Values from experiment

composition, source, effective paramagnetic moment [μB]
"Cs2IrF6 (for Ir, 297 K)", lab-measured, 1.4
CrCl3 (for Cr), lab-measured, 3.8
"Sr2VO4 (powder, fit above the transition, 50 kOe, for V, 110 to 320 K)", lab-measured, 1.2
ErAl1.97Ni0.03 (for Er), lab-measured, 10
HoAl (for Ho), lab-measured, 11
FeSO4(H2O)7 (for Fe), lab-measured, 5.3
"NiS (P63/mmc, powder, β, NiAs type, Curie-Weiss fit 300-750 K, for Ni)", lab-measured, 2.7
"YMnO3 (polycrystal, hexagonal, for Mn)", lab-measured, 4.8